Table 7. Band-gap energy of some solids
Material	Eg (eV)
ThS	0
ThAl3	0